compound & method & band gap [eV] \\
\hline
SiC (F-43m, 3C, indirect, exciton energy gap (exciton binding energy not added), optical absorption, 4.2 K) & experiment & 2.39 \\